Task: give the experimental result for NiO (approximate, from property anomalies).
Answer: Néel temperature 250 °C

Task: give the experimental result for Cr7S8.
Answer: Néel temperature -140 °C